Experimental results

[lab-measured] BaCO3 (witherite, aragonite type): unit cell = b = 8.83 Å
[lab-measured] FeAs2 (loellingite, 298 K): unit cell = a = 5.301 Å
[lab-measured] Pb3O4 (P42/mbc, powder, minium, tetragonal, 298 K): unit cell = a = 8.811 Å, c = 6.563 Å
[lab-measured] CdSnO3 (R-3, ilmenite): unit cell = a = 5.454 Å, c = 14.968 Å